Values from experiment

formula & method & refractive index \\
\hline
PbO (P4/nmm, litharge, average index, visible) & experiment & 2.6 \\
KB5O8(H2O)4 (at 765 nm, along a, 298 K) & experiment & 1.5 \\
Na4P2O6(H2O)10 (at 589 nm, monoclinic, middle principal value) & experiment & 1.5 \\
SiO2 (at 198 nm, hexagonal, in the basal plane, 291 K) & experiment & 1.7 \\
CuAlOAsO4 (at 589 nm, greatest principal value) & experiment & 1.7 \\
(PbMg0.3333Nb0.6667O3)0.62(PbTiO3)0.38 (at 633 nm, tetragonal, poled along <001>, in the basal plane, 298 K) & experiment & 2.6 \\
RbFe(SO4)2(H2O)12 (at 589 nm, cubic) & experiment & 1.5 \\
MgSiO3 (at 589 nm, clinoenstatite, single value) & experiment & 1.7 \\
Mg5Al12(PO4)8(OH)22(H2O)32 (at 589 nm, aldermanite, average index) & experiment & 1.5 \\
Cr2(SO4)3(H2O)18 (at 589 nm, cubic) & experiment & 1.6 \\
Al2O3 (sapphire, mid-IR window material, rounded value) & experiment & 1.7 \\
ZnSe (F-43m, zincblende) & experiment & 2.7 \\